Ir ((110) face, fcc, initial (maximum) heat, for Xe, 110 K) | experimental | heat of adsorption 29.4 kJ/mol
Mn (dissociative, zero-coverage limit, for H2) | experimental | heat of adsorption 71 kJ/mol
Nb (for CO, 298 K) | experimental | heat of adsorption 543.9 kJ/mol
Fe ((111) face, for N2) | experimental | heat of adsorption 31.5 kJ/mol
W (physisorption, for Kr) | experimental | heat of adsorption 18.9 kJ/mol
MgO (film, (100) face, initial heat, Cu atoms forming small 2-D clusters, for Cu, 298 K) | experimental | heat of adsorption 240 kJ/mol
TiO2 (I41/amd, powder, anatase, 5-coordinated Ti4+ sites on flat planes of nanocrystals, outgassed at 673 K, for CO, 303 K) | experimental | heat of adsorption 52 kJ/mol
Pt ((100) face, low coverage, for CO) | experimental | heat of adsorption 134 kJ/mol
Pd ((100) face, terrace sites, vicinal 7 deg, <100> steps, zero coverage limit, for Xe) | experimental | heat of adsorption 36.4 kJ/mol
W (initial heat of chemisorption, for N2) | experimental | heat of adsorption 397.2 kJ/mol
CsCl (second-law, tracer amounts, for SnCl4) | experimental | heat of adsorption 31 kJ/mol
Co (initial heat of chemisorption, for O2) | experimental | heat of adsorption 418.6 kJ/mol
TiO2 ((110) face, approximate average of several data, for H2O) | experimental | heat of adsorption 90 kJ/mol